Experimental results

[experimental] La2CuO4 (ceramic, orthorhombically distorted K2NiF4 type): unit cell = a = 5.357 Å, b = 5.397 Å, c = 13.14 Å
[experimental] K2AgBi(NO2)6: unit cell = a = 10.97 Å
[experimental] ((UO2)3(SeO3)2(OH)2)(H2O)5 (haynesite): unit cell = a = 6.935 Å, b = 8.025 Å, c = 17.43 Å
[experimental] Fe1.87La2S5 (Fe-vacancy superstructure): unit cell = a = 4 Å, b = 49.508 Å, c = 11.308 Å
[experimental] TbFeNi4: unit cell = a = 4.923 Å, c = 4.004 Å
[experimental] Pr2Fe17 (R-3m, Th2Zn17 type): unit cell = a = 8.57 Å, c = 12.42 Å
[experimental] Yb (Im-3m, β (bcc), high-temperature phase, stable above 1005 K): unit cell = a = 4.44 Å
[experimental] Cu2HgGeTe4 (tetragonal): unit cell = c = 11.937 Å
[experimental] Hg0.8Mo0.2Ba2Ca2Cu3O8.4 (1223, nominal composition): unit cell = a = 3.854 Å
[experimental] SiI4 (Pa-3, D1_1 (SnI4 type)): unit cell = a = 12.01 Å
[experimental] Y2O3 (B-type): unit cell = a = 13.91 Å, b = 3.483 Å, c = 8.593 Å
[experimental] GeSe0.85Te0.15 (hexagonal layered): unit cell = a = 3.751 Å, c = 46.57 Å
[experimental] CeSn3 (cubic): unit cell = a = 4.711 Å
[experimental] MgCd0.2Zn0.8TiO4 (Fd-3m, powder, spinel): unit cell = a = 8.488 Å
[experimental] Mg0.9Mn0.1Fe2O4 (Fd-3m, spinel, quenched from 1273 K): unit cell = a = 8.403 Å
[experimental] TbCuAl (P-62m, ZrNiAl type): unit cell = a = 7.041 Å, c = 4.044 Å
[experimental] NaBO2 (hexagonal axes): unit cell = a = 11.925 Å, c = 6.439 Å
[experimental] Sc3CrO6 (R-3): unit cell = a = 8.82 Å, c = 10.22 Å
[experimental] ZnS (F-43m, zincblende (B3)): unit cell = a = 5.425 Å
[experimental] UAs2 (P4/nmm): unit cell = a = 3.962 Å, c = 8.134 Å
[experimental] BeO (hexagonal): unit cell = a = 2.699 Å, c = 4.401 Å
[experimental] SmVO3: unit cell = a = 5.371 Å, b = 5.625 Å, c = 7.693 Å
[experimental] Co2N (orthorhombic): unit cell = a = 2.854 Å, b = 4.607 Å, c = 4.344 Å
[experimental] TaSe3 (monoclinic, high-pressure form, phase listed as >2 GPa; first setting, unique axis c along chains): unit cell = a = 10.02 Å, b = 15.65 Å, c = 3.48 Å
[experimental] Y3Ge5 (powder, Y3Ge5 type): unit cell = a = 5.74 Å, b = 17.32 Å, c = 13.656 Å
[experimental] Na3P6N11 (P213): unit cell = a = 10.112 Å
[experimental] Ag0.74Ge0.26 (P63/mmc, hcp, metastable, quenched from the liquid): unit cell = a = 2.898 Å, c = 4.721 Å
[experimental] Cs2LiBi(NO2)6 (cubic): unit cell = a = 10.94 Å
[experimental] Ca2FeAl2(BSi4O15)(OH) (ferroaxinite): unit cell = b = 9.2 Å, c = 7.15 Å
[experimental] Ca3In2Ge3O12 (Ia-3d, garnet): unit cell = a = 12.62 Å
[experimental] YN (Fm-3m, NaCl type, 296 K): unit cell = a = 4.877 Å
[experimental] YbTm2Se4 (α, rhombohedral CaHo2Se4 type): unit cell = a = 4.06 Å, c = 20.41 Å